Values from experiment

In the laboratory, ZnWO4 (wolframite, 298 K) shows a monoclinic angle β of 89.36 °.